Experimental results

As measured, B (rhombohedral, high-temperature form (> 1300 °C)) is found to have a density of 2.356 g/cm³.
As measured, RbEuGeS4 (monoclinic) is found to have a density of 3.943 g/cm³.
Be(OH)2 was studied experimentally, and its density equals 2.01 g/cm³.
Al14Dy5Si (R-3m, powder, BaPb3 type, calculated from X-ray cell) was studied experimentally, and its density equals 5.301 g/cm³.
As measured, Ag5.6Hg1.2GeSe6 (γ, orthorhombic) is found to have a density of 7.172 g/cm³.
Bi2Te3 (R-3m, tellurobismuthite, calculated from X-ray cell) was studied experimentally, and its density equals 7.857 g/cm³.
Na3MgCO3PO4 (bradleyite, 293 K) was studied experimentally, and its density equals 2.72 g/cm³.
Fe3O4 (Fd-3m, magnetite, calculated from X-ray cell) was studied experimentally, and its density equals 5.197 g/cm³.
KSeCN (290 K) was studied experimentally, and its density equals 2.564 g/cm³.
As measured, Na2Al22O34 (beta-alumina, 298 K) is found to have a density of 3.24 g/cm³.
As measured, Hg3S2ClI (radtkeite) is found to have a density of 7.05 g/cm³.
As measured, CoSO4 is found to have a density of 3.7 g/cm³.
As measured, LaF3 (LaF3 type, X-ray density from lattice constants) is found to have a density of 5.93 g/cm³.
LuI3 (Ce-doped) was studied experimentally, and its density equals 5.7 g/cm³.
As measured, Ag5SbS4 (stephanite, natural mineral, specific gravity) is found to have a density of 6.271 g/cm³.
As measured, CaZnAsO4(OH) (austinite) is found to have a density of 4.12 g/cm³.
ClF2SbF6 (triclinic, X-ray density) was studied experimentally, and its density equals 3.28 g/cm³.
ZrSiO4 (I41/amd, zircon, theoretical full density) was studied experimentally, and its density equals 4.68 g/cm³.
As measured, Pb2Cu5(UO2)2(SeO3)6(OH)6(H2O)2 (demesmaekerite, calculated from unit cell) is found to have a density of 5.45 g/cm³.
CaMn(SiO3)2 (P-1, bustamite, 298 K) was studied experimentally, and its density equals 3.326 g/cm³.
K2Ca(CO3)2 (R-3m, bütschliite, X-ray density) was studied experimentally, and its density equals 2.61 g/cm³.
As measured, WC (theoretical density) is found to have a density of 15.77 g/cm³.
As measured, Ca3Al2(OH)12 (hydrogarnet, approximate value) is found to have a density of 2.53 g/cm³.
As measured, Cu3HoS3 (P-3, trigonal) is found to have a density of 5.96 g/cm³.